| compound | refractive index, measured |
|---|---|
| Al(OH)3 (at 589 nm, gibbsite, typical value for natural mineral, greatest principal value) | 1.587 |
| KTa0.62Nb0.38O3 (at 546 nm, tetragonal ferroelectric (4mm), composition inferred from Curie point of 28 C, along c, 295 K) | 2.312 |
| Bi12SiO20 (at 488 nm) | 2.65 |
| NaFePO4 (at 589 nm, maricite, middle principal value) | 1.695 |
| NaNiF3 (at 589 nm) | 1.462 |
| YVO4 (I41/amd, at 1550 nm, zircon, in the basal plane) | 1.9447 |
| PbI2 (at 589 nm, along c) | 2.13 |
| MgF2 (at 589 nm, sellaite) | 1.378 |
| MnS2 (at 671 nm, cubic) | 2.69 |
| CoSi2 (Fm-3m, at 1240 nm, fluorite) | 1.227 |
| KAl2(PO4)2(OH)(H2O)2 (at 589 nm, middle principal value) | 1.541 |
| K2Fe(SO4)2(H2O)6 (at 656 nm, middle principal value) | 1.4806 |
| Be2SiO4 (R-3, at 589 nm, phenakite, relative to air, along c) | 1.6698 |
| CaB3O3(OH)5(H2O)4 (P21/c, at 589 nm, inyoite, greatest principal value) | 1.516 |
| CaO (long-wavelength limit, n infinity) | 1.804 |
| MoO3 (at 589 nm, parallel to a, middle principal value) | 2.29 |
| InSb (at 619.9 nm) | 4.19 |
| NiSO4(H2O)6 (at 589 nm, α, in the basal plane) | 1.5109 |
| SiO2 (at 589 nm, tridymite, least principal value) | 1.475 |
| Al4(PO4)3(OH)3 (C2/c, at 589 nm, trolleite, greatest principal value) | 1.643 |
| CdS (at 1000 nm, in the basal plane) | 2.334 |
| GaP (amorphous, film, at 12398 nm, sputtered, fully annealed) | 3.8 |
| MgCO3(H2O)3 (P21/c, at 589 nm, monoclinic, greatest principal value) | 1.526 |
| Ba6Ti2Nb8O30 (at 589.3 nm, along c, 298 K) | 2.293 |
| TiO2 (amorphous, film, at 550 nm, reactive ion plated, 271 nm thick, 100 C substrate) | 2.527 |
| CaAl2Si4O12(H2O)4 (at 589 nm, laumontite, single value) | 1.52 |
| BaZnF4 (at 530 nm, greatest principal value) | 1.524 |
| Fe2O3 (at 671 nm, hematite, along c) | 2.78 |
| InP (F-43m, at 918 nm, zincblende) | 3.45 |
| KH2PO4 (at 579.065 nm, tetragonal, in the basal plane) | 1.5098 |
| S (at 589 nm, β, monoclinic, mean index) | 2.058 |
| GaP (298 K) | 3 |